| composition | thermal conductivity [W/(m K)], lab-measured |
|---|---|
| Cu (1000 K) | 345 |
| AlN (ceramic, highest value for ceramic substrates) | 160 |
| C (diamond, natural diamond) | 820 |
| Ni0.1Zn0.9Fe2O4 (100 K) | 3.6 |
| Bi2Te3 (n-type, n(77 K) = 3e17 cm-3, 150 K) | 3.5 |
| Bi (approximate value, 294 K) | 8.31 |
| ZrB2 (ceramic, 300 K) | 58 |
| Ti (commercially pure grade) | 17 |
| Al2O3 (highest-purity specimen, 100 K) | 125 |
| Hg (solid, in the basal plane, 197 K) | 25.9 |
| GaAs | 45.2 |
| HfN (293 K) | 18 |
| TiN (film, 1373 K) | 26.4 |
| Gd (approximate, 298 K) | 10 |
| CaCO3 (calcite, in the basal plane, 373 K) | 2.72 |
| AgSbSe2 (lattice part, 298 K) | 0.48 |